Measured properties

[experimental] Nd0.5Sr0.5MnO3 (CE-type charge-ordered, first-order transition from ferromagnetic phase): Néel temperature = 160 K
[experimental] La1.67Sr0.33NiO4 (spin ordering below charge ordering at 240 K): Néel temperature = 180 K
[experimental] NiBr2(H2O)2: Néel temperature = 6.2 K
[experimental] Nd1.9Ca0.1BaNiO5: Néel temperature = 30 K
[experimental] CeB6 (zero field, lower of two transitions): Néel temperature = 2.3 K
[experimental] Ba2PrRuO6 (double perovskite): Néel temperature = 117 K
[experimental] Tb (basal plane helical order): Néel temperature = 228 K
[experimental] DyCd6 (powder): Néel temperature = 18 K